Experimental results

PbF2 (β, for F) | experimental | Frenkel pair formation energy 1 eV